Values from experiment

Fe2SiO4 (Pnma, fayalite, 298 K) | measured | heat capacity 132.88 J/(mol K)
Pb (293 K) | measured | heat capacity 27.1 J/(mol K)
Np (α, 298.15 K) | measured | heat capacity 29.62 J/(mol K)
Rb2Se (powder, from fit to data at 310-800 K, 298.15 K) | measured | heat capacity 74.7 J/(mol K)
W (298.15 K) | measured | heat capacity 24.27 J/(mol K)
Cr (293 K) | measured | heat capacity 21.8 J/(mol K)
Ni (commercially pure nickel (Ni 200), 299 K) | measured | heat capacity 26.8 J/(mol K)
Mg2Al4Si5O18(H2O) (hydrous cordierite, 298 K) | measured | heat capacity 506.9 J/(mol K)
Al2O3 (γ, 298.15 K) | measured | heat capacity 82.98 J/(mol K)
CaSiO3 (pseudowollastonite, 298.3 K) | measured | heat capacity 89.05 J/(mol K)
MgWO4 (P2/c, monoclinic, 298.15 K) | measured | heat capacity 109.14 J/(mol K)
Pb (approximate, 293 K) | measured | heat capacity 26.9 J/(mol K)
Ti2O3 (298 K) | measured | heat capacity 95.36 J/(mol K)
Al (99.75% Al, 293 K) | measured | heat capacity 24.2 J/(mol K)
CdCl2 (hexagonal) | measured | heat capacity 74.7 J/(mol K)
Cu2Sb (mean over 17-100 C, 290 to 373 K) | measured | heat capacity 76.8 J/(mol K)
Yb (298 K) | measured | heat capacity 27 J/(mol K)
Re2O7 | measured | heat capacity 166 J/(mol K)
Cu (polycrystal, fire-refined tough pitch copper, 99.88% Cu, 293 K) | measured | heat capacity 24.5 J/(mol K)
Eu | measured | heat capacity 26.6 J/(mol K)
Ga (orthorhombic) | measured | heat capacity 25.8 J/(mol K)